Experiment gives H2O (hexagonal ice) a density of 0.9 g/cm³.